Experimental results

When Si3N4 (ceramic, at MHz frequency) is measured, the static permittivity is 9.4.

When SrCu3Ti4O12 (perovskite type, measurement frequency not stated; may include extrinsic barrier-layer contribution) is measured, the static permittivity is 200.